Experimental results

compound, source, static permittivity
"Li2MnO3 (ceramic, microwave, sintered with barium copper borate aid at 930 C)", measured, 11.9
"KH2PO4 (small AC field, along c, 298 K)", measured, 21
"InSb (at 1 MHz, 298 K)", measured, 17.7
"Y2BaCu0.8Mg0.2O5 (ceramic, microwave frequency)", measured, 9.5
ZnS, measured, 8.1
Ge (low temperature), measured, 15.8
KCl (sylvite), measured, 4.7
"Ca5NbTaTiO12 (ceramic, microwave frequency)", measured, 43
"GaN (hexagonal, point group 6mm, along c)", measured, 10.4
"Bi0.7Ba0.3Fe0.7Ti0.3O3 (ceramic, at 1 MHz, 298 K)", measured, 500
"Pb(Mg0.125Nb0.25Ti0.375Zr0.25)O3 (ceramic, perovskite)", measured, 1500
"SrTiO3 (film, ALD film over 200 nm thick, annealed at 500 C)", measured, 180
"Sr(La0.5Ta0.5)O3 (ceramic, microwave frequency)", measured, 31
"BaTiO3 (approximate, along a, 298 K)", measured, 3000
"PbZrO3 (ceramic, 423 K)", measured, 166
La2O3, measured, 27